- CaS (Fm-3m, NaCl type (B1), 298 K): formation enthalpy (experimental) -461 kJ/mol
- Pr(OH)3 (hexagonal): formation enthalpy (experimental) -1441 kJ/mol
- GeI2 (trigonal): formation enthalpy (experimental) -78 kJ/mol
- InN: formation enthalpy (experimental) -18.8 kJ/mol
- Mg(OH)2 (brucite, 298 K): formation enthalpy (experimental) -925.5 kJ/mol
- Cu2S (298 K): formation enthalpy (experimental) -79.29 kJ/mol
- CsI (298 K): formation enthalpy (experimental) -336.7 kJ/mol
- BaCO3 (Pnma, witherite, 298 K): formation enthalpy (experimental) -1210.9 kJ/mol
- KBO2 (298.15 K): formation enthalpy (experimental) -981.6 kJ/mol
- Li2SO4(H2O) (298 K): formation enthalpy (experimental) -1730 kJ/mol
- CoBr2 (298 K): formation enthalpy (experimental) -221 kJ/mol
- Ti3O5 (monoclinic, 298 K): formation enthalpy (experimental) -2461 kJ/mol
- GaCl3 (298 K): formation enthalpy (experimental) -524.2 kJ/mol
- HfO2 (298 K): formation enthalpy (experimental) -1118 kJ/mol
- Sb2O4 (298 K): formation enthalpy (experimental) -908.12 kJ/mol
- Al2Si4O10(OH)2 (pyrophyllite, 298.15 K): formation enthalpy (experimental) -5628.8 kJ/mol